Values from experiment

According to lab measurements, Pt (fcc) has a Young's modulus of 155.14 GPa. In the laboratory, Ca4Al2Fe2O10 shows a Young's modulus of 125 GPa. In the laboratory, Cu shows a Young's modulus of 126.2 GPa. According to lab measurements, Si3N4 (ceramic, commercial dense ceramic) has a Young's modulus of 310 GPa. According to lab measurements, Cu has a Young's modulus of 119.6 GPa. In the laboratory, W (along [001]) shows a Young's modulus of 384.6 GPa. In the laboratory, Mo (polycrystal, 298 K) shows a Young's modulus of 323 GPa. According to lab measurements, Mo (bcc, 298 K) has a Young's modulus of 325 GPa. According to lab measurements, Cu (173 K) has a Young's modulus of 120 GPa. According to lab measurements, NaCl has a Young's modulus of 36.9 GPa. According to lab measurements, Al2O3 (ceramic, Lucalox grade) has a Young's modulus of 393 GPa. In the laboratory, Al4.5Si1.5O9.75 (Pbam, ceramic, mullite, 0.4% porosity) shows a Young's modulus of 227.6 GPa. According to lab measurements, Si3N4 (ceramic, hot pressed, negligible porosity, 298 K) has a Young's modulus of 310 GPa. According to lab measurements, Al2O3 (ceramic, 99.5% pure substrate, density 3.85 g/cm3) has a Young's modulus of 350 GPa. According to lab measurements, Pb0.05Sn0.95Te (Fm-3m, NaCl type, along [100], 298 K) has a Young's modulus of 109 GPa. In the laboratory, Ir (Fm-3m, fcc) shows a Young's modulus of 519.75 GPa. In the laboratory, MgO (ceramic, density 3.506 g/cm3, 298 K) shows a Young's modulus of 294.7 GPa. According to lab measurements, W (along [100]) has a Young's modulus of 408 GPa. According to lab measurements, Ni (fcc) has a Young's modulus of 186 GPa. According to lab measurements, Ti (P63/mmc, α (hcp)) has a Young's modulus of 108 GPa. According to lab measurements, U (α, minimum over directions, along [010]) has a Young's modulus of 147.1 GPa. According to lab measurements, Al2O3 (ceramic, unreinforced matrix) has a Young's modulus of 355 GPa. According to lab measurements, BeO (ceramic, 1418 K) has a Young's modulus of 138 GPa. According to lab measurements, SiC (ceramic, alpha, sintered, >98 wt% SiC, bulk density 3.14-3.18 g/cm3, 298 K) has a Young's modulus of 406 GPa.